[lab-measured] Cs (bcc): bulk modulus = 1.6 GPa
[lab-measured] Ce (polycrystal, 300 K): bulk modulus = 21 GPa
[lab-measured] DyMnO3 (Pnma, powder, orthorhombic distorted perovskite, Birch-Murnaghan fit, 298 K): bulk modulus = 192 GPa
[lab-measured] (ZrO2)0.835(Y2O3)0.165 (Fm-3m, fluorite, adiabatic, Hill average from single-crystal constants, 298 K): bulk modulus = 194 GPa
[lab-measured] NaBr (Fm-3m, rock salt, isothermal, from single-crystal elastic constants, 295 K): bulk modulus = 19 GPa
[lab-measured] SiO2 (P42/mnm, stishovite, from high-pressure experiments): bulk modulus = 316 GPa
[lab-measured] PbS (Fm-3m, galena, 298 K): bulk modulus = 53 GPa
[lab-measured] N2 (Pa-3, α, adiabatic, 20 K): bulk modulus = 2.1 GPa
[lab-measured] CaZrF6 (cubic ReO3-type, 300 K): bulk modulus = 37 GPa
[lab-measured] Ca3Fe2Si3O12 (andradite, 298 K): bulk modulus = 159 GPa
[lab-measured] RuO2 (P42/mnm, rutile type, K' fixed at 4): bulk modulus = 270 GPa
[lab-measured] CuInSe2 (I-42d, chalcopyrite): bulk modulus = 54 GPa
[lab-measured] Si: bulk modulus = 98 GPa
[lab-measured] La2CuO4 (powder, orthorhombic distorted K2NiF4 type): bulk modulus = 135 GPa
[lab-measured] Lu2O3 (293 K): bulk modulus = 139 GPa
[lab-measured] ZrC: bulk modulus = 209 GPa